Experimental results

- SmCrO3 (orthorhombic): unit cell (measured) c = 7.64 Å
- UGaCo (P-62m, Fe2P type, 298 K): unit cell (measured) a = 6.69 Å
- CsCd(NO2)3 (Pm-3m, perovskite): unit cell (measured) a = 5.39 Å
- Cs2NaBi(NO2)6: unit cell (measured) a = 11.15 Å
- PbSO3 (orthorhombic): unit cell (measured) c = 6.82 Å
- RbInBP2O8(OH) (triclinic): unit cell (measured) a = 5.32 Å, b = 8.32 Å, c = 8.48 Å
- SmIrGe2 (YIrGe2 type): unit cell (measured) a = 4.31 Å, b = 16.03 Å, c = 8.87 Å
- Mg0.82Fe0.18Al2(PO4)2(OH)2 (lazulite, P21/n setting, natural mineral, Mg:Fe from analysis of same locality): unit cell (measured) a = 7.14 Å, b = 7.27 Å, c = 7.16 Å
- Na2KP3O9 (triclinic cell): unit cell (measured) a = 6.89 Å, b = 9.49 Å, c = 6.8 Å
- LiHg (Pm-3m, CsCl type, 298 K): unit cell (measured) a = 3.29 Å
- Ba2Zn2Fe12O22 (Y-type hexaferrite): unit cell (measured) a = 5.88 Å, c = 43.56 Å
- TbAs (Fm-3m, NaCl type): unit cell (measured) a = 5.83 Å
- Ce7O12 (R-3, ι, rhombohedral): unit cell (measured) a = 10.34 Å, c = 9.67 Å
- CeSI (α, orthorhombic): unit cell (measured) b = 14.42 Å
- TmPO4 (I41/amd, zircon): unit cell (measured) a = 6.85 Å, c = 5.99 Å
- Hg3(CO3)(OH)(H2O)2 (clearcreekite): unit cell (measured) a = 6.76 Å, b = 9.58 Å, c = 10.93 Å
- Ti0.725Rh0.275 (Im-3m, β-Ti, annealed at 1100 C): unit cell (measured) a = 3.16 Å
- CuPbAsS3 (orthorhombic): unit cell (measured) a = 8.12 Å, b = 8.75 Å, c = 7.64 Å
- W2C (P63/mmc, hexagonal): unit cell (measured) a = 3 Å, c = 4.75 Å
- DyNi4B (P6/mmm, 298 K): unit cell (measured) a = 4.99 Å, c = 6.95 Å
- Na2Ti2Si2O9 (lorenzenite): unit cell (measured) a = 8.66 Å, b = 14.42 Å
- Pt33Pb10Bi57 (Pt4PbBi7 type, orthorhombic): unit cell (measured) a = 6.84 Å, b = 4.12 Å, c = 12.55 Å
- CaThF6 (P-3c1, LaF3 type): unit cell (measured) a = 6.99 Å, c = 7.17 Å
- Ca2Fe(OH)6(CO3)0.5(H2O)3.1 (R-3c, monocarboferrite AFm): unit cell (measured) a = 5.92 Å, c = 47.88 Å
- BN (P63/mmc, hexagonal, graphite-like (B12)): unit cell (measured) a = 2.51 Å, c = 6.69 Å
- CuFeS2 (I-42d, tetragonal): unit cell (measured) a = 5.29 Å, c = 10.41 Å
- TiAl (P4/mmm, polycrystal, γ, phase in two-phase Ti-Al alloy with about 1 at.% Cr and 0.5 at.% O): unit cell (measured) a = 2.82 Å, c = 4.07 Å
- KAlSi3O8 (microcline): unit cell (measured) a = 8.58 Å, b = 12.96 Å, c = 7.22 Å
- Cs2Pd3S4: unit cell (measured) a = 6.28 Å, b = 14.02 Å, c = 6.17 Å
- Pr12B11O31F7 (triclinic): unit cell (measured) a = 7.63 Å, b = 7.67 Å, c = 13.72 Å
- BaAlF5 (γ): unit cell (measured) a = 5.26 Å, b = 9.73 Å, c = 7.37 Å
- FePO4(H2O)2 (strengite): unit cell (measured) a = 9.82 Å, b = 10.07 Å, c = 8.67 Å